Laboratory data

compound & method & unit cell \\
\hline
AgI (Im-3m, B23, high-temperature phase, above 147 C) & experiment & a = 5.03 Å \\